MgZn5
Band gap: 0 eV

Mg2GeSe4
Band gap: 2.02 eV